Measured properties

Pb2Ag3Sb3S8 (diaphorite) by measurement -> unit cell a = 15.83 Å, b = 32.23 Å, c = 5.89 Å
Na0.67NbS2 (powder, α (or η), alkali content x approximately 2/3) by measurement -> unit cell a = 3.366 Å, c = 14.52 Å
Tl2Mo6Se6 (P63/m, Tl2Mo6Se6 type) by measurement -> unit cell a = 8.94 Å
Ca4Al6O13(H2O)3 (orthorhombic) by measurement -> unit cell a = 12.78 Å, b = 12.42 Å, c = 8.9 Å
CaH2 (PbCl2 type) by measurement -> unit cell a = 5.936 Å, b = 6.838 Å, c = 3.6 Å
HfSSe (P-3m1, CdI2 type) by measurement -> unit cell a = 3.694 Å
Na4Ca4Si6O18 (R-3m, high-temperature, hexagonal cell, 773 K) by measurement -> unit cell a = 10.561 Å, c = 13.199 Å
GeSn3Sb2Te7 (cubic, quenched metastable high-temperature phase) by measurement -> unit cell a = 6.166 Å
Bi12GeO20 (body-centred cubic) by measurement -> unit cell a = 10.146 Å
Ba0.73Pr0.27F2.27 (Fm-3m, fluorite-type, 293 K) by measurement -> unit cell a = 6.076 Å
AlAs by measurement -> unit cell a = 5.662 Å
MgO (face-centered cubic) by measurement -> unit cell a = 4.21 Å
W (β-W) by measurement -> unit cell a = 5 Å
Na6Al6Si5.5(H4)0.5O24(NaCl)0.4(NaOH)0.7 (P-43n, hydrosodalite) by measurement -> unit cell a = 8.887 Å
LiAlSi2O6 (P43212, β-spodumene) by measurement -> unit cell a = 7.541 Å, c = 9.156 Å
LiPd2Ge (Fm-3m, Heusler (L2_1A type)) by measurement -> unit cell a = 6.01 Å
ZnLiN (C1 type, ordered) by measurement -> unit cell a = 4.89 Å
TiO (fcc, decreases with increasing oxygen content) by measurement -> unit cell a = 4.17 Å
Ti5P3 (Mn5Si3 type, Ti-rich) by measurement -> unit cell a = 7.218 Å, c = 5.083 Å
(Ca0.03Na0.47)(Mg4.52Fe1.14Al1.21Mn0.02Ti0.06)(Si6.25Al1.75)O22(OH)2 (gedrite) by measurement -> unit cell a = 18.531 Å, b = 17.741 Å, c = 5.249 Å
Nb3Au0.25Pt0.75 (Pm-3n, polycrystal, W3O type (cP8)) by measurement -> unit cell a = 5.174 Å
Mn3Si (A2) by measurement -> unit cell a = 2.85 Å
KFeP2O7 (NaFeP2O7 (I) type) by measurement -> unit cell a = 7.352 Å, b = 9.988 Å, c = 8.187 Å
ZnIn2S4 (polytype III) by measurement -> unit cell c = 37.06 Å
ZnO (zincite) by measurement -> unit cell a = 3.25 Å, c = 5.19 Å
Al11La3 (low-temperature orthorhombic) by measurement -> unit cell a = 4.433 Å, b = 13.15 Å, c = 10.13 Å
SiC (P63mc, ceramic, 6H, 773 K) by measurement -> unit cell a = 3.087 Å, c = 15.144 Å
DyPo (Fm-3m, NaCl type, 298 K) by measurement -> unit cell a = 6.214 Å
La0.9Sr0.1Ga0.8Mg0.2O3 (Pm-3m, powder, cubic perovskite, oxygen-deficient, O3-delta, 1273 K) by measurement -> unit cell a = 3.987 Å
SrW0.5Co0.5O3 (tetragonal perovskite, cell of 4 formula units) by measurement -> unit cell a = 5.596 Å, c = 7.978 Å
Nb4N3 (γ, tetragonal deformed NaCl type) by measurement -> unit cell a = 4.385 Å, c = 4.32 Å
Fe2Te3 (P63/mmc, NiAs type, 60 at.% Te) by measurement -> unit cell a = 3.816 Å, c = 5.654 Å